By experiment, one obtains for LiTaO3 (R3c, congruent composition, 298 K) a thermal conductivity of 4.6 W/(m K).

By experiment, one obtains for Fe (1273 K) a thermal conductivity of 29 W/(m K).

Measurements on ThO2 (373 K) yield a thermal conductivity of 9.2 W/(m K).

By experiment, one obtains for BN (ceramic, hexagonal) a thermal conductivity of 60 W/(m K).

Measurements on Bi1.75Te3.25 (module leg made from commercial powder, 293 K) yield a thermal conductivity of 1 W/(m K).

By experiment, one obtains for Al2O3 (ceramic, α, 99.5% alumina ceramic, density 3.90 g/cm3, 293 K) a thermal conductivity of 29.2 W/(m K).

By experiment, one obtains for Ta (polycrystal, recrystallized) a thermal conductivity of 54.4 W/(m K).

Measurements on Be (350 K) yield a thermal conductivity of 200 W/(m K).